Some typical values of the band gap are 2.5 eV for AsSBr, 0.41 eV for lead(II) sulfide (PbS), 3.2 eV for Cu2MgSiS4 and 1.88 eV for bismuth sulfobromide.